By experiment, one obtains for SiC (P63mc, 4H, M-L direction, along c) an electron mass of 0.33 m_e.
By experiment, one obtains for Si (Δ minimum, transverse, 4.2 K) an electron mass of 0.19 m_e.
Measurements on Pb0.865Sn0.135Te (Fm-3m, rock-salt, longitudinal) yield an electron mass of 0.17 m_e.
Measurements on HgSe yield an electron mass of 0.026 m_e.
By experiment, one obtains for Ge (L-point valley, transverse) an electron mass of 0.082 m_e.
By experiment, one obtains for SiC (F-43m, 3C, density-of-states, all 3 valleys, 300 K) an electron mass of 0.72 m_e.
By experiment, one obtains for GaAs (F-43m, zincblende, band edge, corrected for polaron effects) an electron mass of 0.065 m_e.
Measurements on CdS yield an electron mass of 0.19 m_e.
Measurements on CdS (P63mc, wurtzite) yield an electron mass of 0.15 m_e.
Measurements on ZnS yield an electron mass of 0.23 m_e.
Measurements on GaAs (film, n-type VPE, ND 1.46e14 cm-3, cyclotron mass at 119 um, about 61 kOe) yield an electron mass of 0.068 m_e.
Measurements on La2.91Se4 (density-of-states, La-vacancy composition, 1 to 10 K) yield an electron mass of 2.3 m_e.
By experiment, one obtains for Al0.48In0.52As (F-43m, zincblende) an electron mass of 0.083 m_e.
By experiment, one obtains for Hg0.8025Cd0.1975Te (2.3e+15 carriers per cm³, n-type, degenerate, at the Fermi level, 4.2 K) an electron mass of 0.007 m_e.
By experiment, one obtains for Ce3Te4 (298 K) an electron mass of 2.1 m_e.
Measurements on Si (Fd-3m, diamond, 300 K) yield an electron mass of 0.32 m_e.
By experiment, one obtains for Si (density-of-states, single valley) an electron mass of 0.32 m_e.
Measurements on La3Te4 (298 K) yield an electron mass of 1.8 m_e.
Measurements on InSb (n-type) yield an electron mass of 0.014 m_e.
By experiment, one obtains for Bi0.912Sb0.088 (9e+13 carriers per cm³, cyclotron mass at Fermi level, L-point ellipsoid axis, along C1) an electron mass of 0.0015 m_e.
By experiment, one obtains for GaSb (300 K) an electron mass of 0.041 m_e.
By experiment, one obtains for Te an electron mass of 0.08 m_e.
By experiment, one obtains for HgSe (9.6e+17 carriers per cm³, n-type, Ce-doped 1e19 cm-3, at Fermi level) an electron mass of 0.041 m_e.
By experiment, one obtains for InSb (average weighted mass) an electron mass of 0.013 m_e.